Experimental results

Researchers measured GaAs (p-type, with Mn) and found that its Schottky barrier for holes is 0.56 eV.
When GaAs (p-type, with Ni) is measured, the Schottky barrier for holes is 0.62 eV.
When SiC (P63mc, 6H, p-type, ideality factor 1.51, with Au, 300 K) is measured, the Schottky barrier for holes is 1.2 eV.
Researchers measured GaN (p-type, ion sputtered and annealed, with Mg) and found that its Schottky barrier for holes is 1.9 eV.
Researchers measured Si (p-type, with CoSi2) and found that its Schottky barrier for holes is 0.44 eV.
When GaAs (vacuum-cleaved surface, with Cu, 77 K) is measured, the Schottky barrier for holes is 0.52 eV.
When Si (p-type, with CoSi2) is measured, the Schottky barrier for holes is 0.45 eV.
Researchers measured InP (in air, with Ru) and found that its Schottky barrier for holes is 0.57 eV.
When Si ((111) face, p-type, polycrystalline NiSi2, with NiSi2) is measured, the Schottky barrier for holes is 0.45 eV.
When InP (p-type, with Pd) is measured, the Schottky barrier for holes is 0.9 eV.
When Si (p-type Si, with Ti) is measured, the Schottky barrier for holes is 0.61 eV.
Researchers measured Zn3P2 (1e+17 carriers per cm³, with Mg, 300 K) and found that its Schottky barrier for holes is 1.1 eV.
Researchers measured SiC (P63mc, (0001) face, 4H, p-type, ideality 1.08, with Au) and found that its Schottky barrier for holes is 1.4 eV.
When Si (p-type, approximate, with Au, 300 K) is measured, the Schottky barrier for holes is 0.3 eV.
Researchers measured SiC (P63mc, (0001) face, 4H, p-type, contact annealed at 500 C, with Ti0.58W0.42) and found that its Schottky barrier for holes is 1.9 eV.
Researchers measured Si ((100) face, p-type Si; contact is Ti-W alloy, with TiW) and found that its Schottky barrier for holes is 0.54 eV.
When ZnTe (film, 1e+18 carriers per cm³, p-type, N-doped, diode ideality factor near 2, with In) is measured, the Schottky barrier for holes is 1 eV.
When GaAs (vacuum cleaved, with Au, 300 K) is measured, the Schottky barrier for holes is 0.48 eV.
Researchers measured Si (conventional Al/p-Si contact without interlayer, with Al) and found that its Schottky barrier for holes is 0.58 eV.
When Si (p-type, with Pt) is measured, the Schottky barrier for holes is 0.2 eV.
When Si ((100) face, epitaxial orthorhombic GdSi2, with GdSi2) is measured, the Schottky barrier for holes is 0.67 eV.
When GaAs (p++ heavily doped, with Mo) is measured, the Schottky barrier for holes is 0.57 eV.
When C (Fd-3m, (001) face, diamond, hydrogen-terminated surface, with Ni) is measured, the Schottky barrier for holes is 0.58 eV.
Researchers measured InP ((110) face, p-type, chemically etched surface, with Au, 300 K) and found that its Schottky barrier for holes is 0.82 eV.
Researchers measured GaN (p-type, with Ni) and found that its Schottky barrier for holes is 2 eV.
When Si ((111) face, epitaxial MBE silicide film, Si-deficient ErSi2-x, with ErSi2, 300 K) is measured, the Schottky barrier for holes is 0.73 eV.
Researchers measured Si0.8Ge0.2 (film, p-type, fully strained 1800 A layer, with Al, 298 K) and found that its Schottky barrier for holes is 0.57 eV.
Researchers measured Si (p-type, etched surface, with Cu) and found that its Schottky barrier for holes is 0.46 eV.
When SiC (P63mc, (0001) face, 4H, laterally homogeneous, extrapolated to n=1, with Ni) is measured, the Schottky barrier for holes is 1.6 eV.